Mo (298 K) by measurement -> shear modulus 120.6 GPa
SiO2 (amorphous, 293 K) by measurement -> shear modulus 31.38 GPa
Al by measurement -> shear modulus 25 GPa
SiO2 (polycrystal, quartz) by measurement -> shear modulus 40 GPa
KCl (sylvite, isotropic polycrystalline average) by measurement -> shear modulus 9.4 GPa
CaWO4 (tetragonal, Hill average of measured adiabatic single-crystal elastic constants, 295 K) by measurement -> shear modulus 37.18 GPa
LiTaO3 (trigonal, Hill average of measured adiabatic single-crystal elastic constants, 298 K) by measurement -> shear modulus 92.02 GPa
LiCl (Fm-3m, rock salt, Hill average of measured single-crystal constants, 295 K) by measurement -> shear modulus 19.26 GPa
CaMoO4 (powellite, isotropic average, 298 K) by measurement -> shear modulus 39.9 GPa
H2O (ice, typical value) by measurement -> shear modulus 3.6 GPa
GeO2 (P42/mnm, rutile, Hill average of single-crystal elastic constants, 293 K) by measurement -> shear modulus 150.9 GPa
MgO (isotropic average from single-crystal moduli, 300 K) by measurement -> shear modulus 131.8 GPa
ZrO2 (ceramic, dense, CaO-stabilised, 298 K) by measurement -> shear modulus 95 GPa
Mg (P63/mmc, hcp, torsion modulus, along c) by measurement -> shear modulus 16.67 GPa
Si3N4 (ceramic, β, hot-pressed, directional average) by measurement -> shear modulus 122 GPa
Sb by measurement -> shear modulus 20.7 GPa
Ti3Si0.5Al0.5C2 (polycrystal, 298 K) by measurement -> shear modulus 136.8 GPa
MgO by measurement -> shear modulus 129 GPa
Ni (electroformed) by measurement -> shear modulus 76 GPa
Fe (alpha (bcc), 99.9+% purity) by measurement -> shear modulus 80 GPa
Cd (minimum over directions, along 30 deg from c) by measurement -> shear modulus 18 GPa
NaCl (600 K) by measurement -> shear modulus 12.11 GPa
CaMgSi2O6 (diopside, isotropic aggregate value, 298 K) by measurement -> shear modulus 64.9 GPa
ZnS (sphalerite, isotropic polycrystal average) by measurement -> shear modulus 32.3 GPa
Al (Fm-3m, fcc, 298 K) by measurement -> shear modulus 25 GPa
La2CuO4 (ceramic, corrected to zero porosity) by measurement -> shear modulus 63 GPa
Sb (wire) by measurement -> shear modulus 19.719 GPa
Cu0.706Zn0.294 (rolled brass, 70% Cu 30% Zn) by measurement -> shear modulus 40 GPa
Cu (Fm-3m, fcc) by measurement -> shear modulus 45.1 GPa
TiC (Fm-3m, rock salt) by measurement -> shear modulus 172 GPa
ZnO (zincite, constant electric field, 298 K) by measurement -> shear modulus 46.3 GPa
Zn by measurement -> shear modulus 38.05 GPa